Experimental results

By experiment, one obtains for Mg (P63/mmc, hcp, for Mg) a diffusion prefactor D0 of 1.25 cm²/s.
Measurements on Ag2S (α, for Ag, 443 to 693 K) yield a diffusion prefactor D0 of 0.00046 cm²/s.